Measured properties

DyBa2Cu3O7 (powder, for Dy) | measured | ordered moment 6.8 μB
YBa2Cu3O6.25 (plane Cu2 site, saturation value, for Cu, in the basal plane) | measured | ordered moment 0.45 μB
TmTiO3 (polycrystal, antiparallel to Tm moments, for Ti) | measured | ordered moment 0.7 μB
Th2Fe17 (18h site, for Fe, 85 K) | measured | ordered moment 1.74 μB
CrSb (for Cr, 298 K) | measured | ordered moment 2.7 μB
CeAl2 (average ordered moment, modulated structure, for Ce) | measured | ordered moment 0.63 μB
LiCrS2 (for Cr, 4.2 K) | measured | ordered moment 2.26 μB
TiFe0.5Co0.5 (average on the (Fe,Co) sublattice, for Fe,Co) | measured | ordered moment 0.15 μB
CoO (NaCl type, tetragonally distorted, for Co) | measured | ordered moment 3.6 μB
YBa2Cu2.98Fe0.02O6.1 (saturation, M1 site (Cu1 chains), site average with Fe, for Cu) | measured | ordered moment 0.04 μB
HoSb (NaCl type, low temperature, for Ho) | measured | ordered moment 9.3 μB
BaFe2As2 (low temperature, for Fe) | measured | ordered moment 0.87 μB
K2MnF4 (I4/mmm, K2NiF4 type, for Mn, 4.2 K) | measured | ordered moment 4.54 μB
Er0.4Ho0.6Rh4B4 (z-component, average per rare-earth atom, for Er,Ho) | measured | ordered moment 5 μB
CoSO4 (Cmcm, α, for Co, 4.2 K) | measured | ordered moment 3.3 μB
TbAl (Pbcm, for Tb, 4.2 K) | measured | ordered moment 8.8 μB